Experimental results

Task: give the experimental result for La2CuO4 (along a, 44 K).
Answer: elastic constant C11 168.8 GPa

Task: give the experimental result for KCl (293 K).
Answer: elastic constant C11 39.8 GPa

Q: What elastic constant C11 has been measured for SiO2 (α-quartz, cultured quartz, constant electric field, 296 K)?
A: 86.8 GPa.

Task: give the experimental result for Pb0.965Tl0.035 (77 K).
Answer: elastic constant C11 53.62 GPa

Q: What elastic constant C11 has been measured for Zr0.92Y0.16O2.08 (Fm-3m, cubic, ZrO2 with 8 mol% Y2O3)?
A: 401 GPa.

Task: give the experimental result for Tl (hexagonal, 298 K).
Answer: elastic constant C11 41.9 GPa

Task: give the experimental result for W (Im-3m, bcc, 298 K).
Answer: elastic constant C11 523 GPa

Task: give the experimental result for CuBr (F-43m, sphalerite).
Answer: elastic constant C11 43.5 GPa